Measured properties

Ca2B14O20(OH)6(H2O)5 (P21/c, ginorite, measured specific gravity) by measurement -> density 2.09 g/cm³